Values from experiment

[experimental] Mo ((001) face, bcc): work function = 4.4 eV
[experimental] Ta: work function = 3.96 eV
[experimental] Y2O3 (apparent (Richardson) work function, 1300 to 1600 K): work function = 4.14 eV
[experimental] Zr: work function = 3.96 eV
[experimental] Pr (mean of literature values, surface cleanliness less certain): work function = 2.7 eV
[experimental] C (diamond, p-type): work function = 4.8 eV
[experimental] Au (polycrystal, sputter-cleaned foil): work function = 5.2 eV
[experimental] Ta: work function = 4.4 eV
[experimental] Ba (average over several experimental determinations): work function = 2.49 eV
[experimental] UB12 (298 K): work function = 2.96 eV
[experimental] VSi2 (1400 K): work function = 3.14 eV
[experimental] Ta: work function = 4.17 eV
[experimental] Mg (polycrystal, average over exposed faces, mean of several experiments): work function = 3.6 eV
[experimental] ZnO ((000-1) face, sputtered and annealed, extrapolated to time zero after annealing): work function = 6 eV
[experimental] Mo ((100) face, bcc): work function = 4.3 eV
[experimental] W ((211) face): work function = 4.5 eV
[experimental] C (graphite): work function = 4.9 eV
[experimental] UB2 (extrapolated to 0 K from linear high-temperature dependence): work function = 3.3 eV
[experimental] SiC (F-43m, 3C, 300 K): work function = 5.2 eV
[experimental] K (bcc): work function = 2.3 eV
[experimental] Mg (average of literature values): work function = 3.67 eV
[experimental] Bi: work function = 4.17 eV
[experimental] MgO (effective work function at T, 1400 K): work function = 3.1 eV
[experimental] Ag (flagged relatively uncertain): work function = 4.26 eV
[experimental] Ca: work function = 2.71 eV
[experimental] V (W0 in W = W0 + alpha T, extrapolated to 0 K): work function = 4.1 eV
[experimental] W (clean surface in vacuum): work function = 4.63 eV
[experimental] C (approximate, surface state affects value): work function = 4.36 eV
[experimental] Fe: work function = 4.46 eV
[experimental] Sn (β, outgassed surface): work function = 4.5 eV
[experimental] HgTe: work function = 5.9 eV
[experimental] Ti (1300 to 1600 K): work function = 4 eV